Measured properties

Measurements on Sr2GdSbO6 (tetragonal) yield a density of 6.42 g/cm³.
By experiment, one obtains for Lu2S3 a density of 6.26 g/cm³.
Measurements on ThS (Fm-3m, NaCl type) yield a density of 9.57 g/cm³.
Measurements on MnSiO3 (rhodonite, triclinic) yield a density of 3.72 g/cm³.
Measurements on Fe2O3 (powder, γ) yield a density of 4.8 g/cm³.
By experiment, one obtains for CaSiO3 a density of 2.9 g/cm³.
By experiment, one obtains for HgS (β, black) a density of 7.73 g/cm³.
Measurements on SiC (ceramic, bulk density) yield a density of 3.17 g/cm³.
Measurements on HgSO4 (Pmn21) yield a density of 6.47 g/cm³.
By experiment, one obtains for PbO (α, tetragonal) a density of 9.3 g/cm³.
By experiment, one obtains for Ti (Im-3m, β (bcc), 1273 K) a density of 4.3 g/cm³.
By experiment, one obtains for RbHg(CN)2Cl(H2O) (Cmcm) a density of 3.39 g/cm³.